Measured properties

Task: give the experimental result for CaCO3 (R-3c, calcite, along [001]).
Answer: longitudinal speed of sound 5.43 km/s

Q: What longitudinal speed of sound has been measured for NH4H2PO4 (45 degree Z-cut)?
A: 4.92 km/s.

Task: give the experimental result for Ru (along c, 293 K).
Answer: longitudinal speed of sound 7.28 km/s

Q: What longitudinal speed of sound has been measured for Y3Al5O12 (garnet, along [001])?
A: 8.43 km/s.

Task: give the experimental result for WC (ceramic, hot-pressed, 2.8 wt% W2C, about 1% porosity).
Answer: longitudinal speed of sound 7.04 km/s

Q: What longitudinal speed of sound has been measured for NaCl (Fm-3m, halite)?
A: 4.55 km/s.

Q: What longitudinal speed of sound has been measured for MgO (isotropic average from single-crystal moduli, 1800 K)?
A: 8.78 km/s.

Q: What longitudinal speed of sound has been measured for Y2O3 (polycrystal, cubic, 298 K)?
A: 6.66 km/s.

Task: give the experimental result for Ce (293 K).
Answer: longitudinal speed of sound 2.424 km/s

Q: What longitudinal speed of sound has been measured for Ni2SiO4 (Fd-3m, polycrystal, spinel, sample density 5.12 g/cm3)?
A: 8.21 km/s.

Task: give the experimental result for Pt (isotropic solid, 293 K).
Answer: longitudinal speed of sound 3.96 km/s

Q: What longitudinal speed of sound has been measured for Na2Al2Si3O10(H2O)2 (natrolite, quasi-longitudinal, along [101])?
A: 6.45 km/s.